## NaAl11O17 (β-alumina, apparent self-diffusion, fit excluding 425 C anneal, for O, 623 to 771 K)
Experimental results
diffusion prefactor D0: 3.2e-05 cm²/s

## Ti (α, for C)
Experimental results
diffusion prefactor D0: 5.1 cm²/s

## Cu (vacancy mechanism, for Zn)
Experimental results
diffusion prefactor D0: 0.78 cm²/s

## U0.3Zr0.7 (γ, chemical interdiffusion, for U-Zr, 1223 to 1348 K)
Experimental results
diffusion prefactor D0: 5.5e-05 cm²/s